Q: What isomer shift has been measured for FeS2 (pyrite, relative to metallic iron at 300 K, for Fe, 300 K)?
A: 0.311 mm/s.

Q: What isomer shift has been measured for KI (129I, relative to ZnTe, for I)?
A: -0.45 mm/s.

Task: give the experimental result for CuFeS2 (chalcopyrite, relative to alpha-Fe, second of two fitted Fe sites, for Fe, 298 K).
Answer: isomer shift 0.387 mm/s

Task: give the experimental result for Na0.26Ca0.74Al1.74Si2.26O8 (plagioclase, against metallic iron at 295 K, trace Fe2+, sample heated at 1000 C, for Fe, 295 K).
Answer: isomer shift 1.13 mm/s

Q: What isomer shift has been measured for SnI4 (relative to SnO2, for Sn, 80 K)?
A: 1.55 mm/s.

Q: What isomer shift has been measured for Te (against 125I/Cu, for Te, 77.9 K)?
A: 0.53 mm/s.

Q: What isomer shift has been measured for CaSb2O6 (relative to CaSnO3 source, for Sb)?
A: -0.36 mm/s.

Task: give the experimental result for Gd3Fe62B14 (relative to alpha-Fe, subspectrum Fe4, site not assigned, for Fe, 300 K).
Answer: isomer shift 0.05 mm/s

Q: What isomer shift has been measured for Cs2RuBr5(NO) (relative to Ru metal at 4.2 K, for Ru, 4.2 K)?
A: -0.47 mm/s.

Task: give the experimental result for Fe3O4 (magnetite, relative to alpha-Fe; site with 491 kG field, for Fe, 298 K).
Answer: isomer shift 0.27 mm/s

Q: What isomer shift has been measured for CsI (129I, relative to ZnTe source, for I, 80 K)?
A: -0.37 mm/s.

Task: give the experimental result for FeS2 (Pa-3, polycrystal, pyrite, relative to alpha-Fe at room temperature; natural mineral, for Fe).
Answer: isomer shift 0.314 mm/s

Q: What isomer shift has been measured for FeOOH (γ, against metallic Fe, for Fe, 300 K)?
A: 0.35 mm/s.

Q: What isomer shift has been measured for Fe3O4 (magnetite, relative to α-Fe, octahedral B site, magnetite in rust layer, for Fe)?
A: 0.68 mm/s.

Q: What isomer shift has been measured for BaFe12O19 (hexaferrite, 2b site, relative to alpha-Fe, for Fe, 80 K)?
A: 0.27 mm/s.

Q: What isomer shift has been measured for Pa (231Pa, against 231ThO2 source, for Pa, 4.2 K)?
A: 0.1 mm/s.

Task: give the experimental result for RbFe(SO4)2(H2O)12 (relative to Fe metal, for Fe, 300 K).
Answer: isomer shift 0.38 mm/s

Q: What isomer shift has been measured for Fe(OH)2 (against metallic Fe, for Fe, 195 K)?
A: 1.29 mm/s.

Task: give the experimental result for SrFe0.8Mn0.2O2.82 (Pm-3m, powder, cubic perovskite, relative to alpha-Fe; Fe3+ doublet; typical value for the Mn-substituted series, for Fe, 298 K).
Answer: isomer shift 0.29 mm/s

Task: give the experimental result for La1.75Ba0.25CuO4 (ceramic, tetragonal, relative to Fe metal; dilute 57Fe probe on Cu site, for Fe, 298 K).
Answer: isomer shift 0.29 mm/s

Q: What isomer shift has been measured for Rb2WS4 (against W metal at 10 K, 100.1 keV transition, for W, 10 K)?
A: -0.045 mm/s.

Q: What isomer shift has been measured for EuNi4B (relative to EuF3, for Eu)?
A: 2.3 mm/s.

Task: give the experimental result for Ti0.959Fe0.041 (powder, β, against Co-57 in stainless steel source at 900 C, for Fe, 1173 K).
Answer: isomer shift -0.08 mm/s

Q: What isomer shift has been measured for SbSI (against BaSnO3 (121Sn source), for Sb, 77 K)?
A: -15.1 mm/s.